Measured properties

[measured] Ni (Fm-3m, fcc, 293 K): thermal conductivity = 87.9 W/(m K)
[measured] Al2O3 (1773 K): thermal conductivity = 5.8 W/(m K)
[measured] BeO (P63mc, wurtzite, 373 K): thermal conductivity = 219.8 W/(m K)
[measured] CdSb (polycrystal, p-type, 0.1% Ag doped, 298 K): thermal conductivity = 1.32 W/(m K)